compound, source, thermal conductivity [W/(m K)]
"NiAl (approximate, 1273 K)", experimental, 75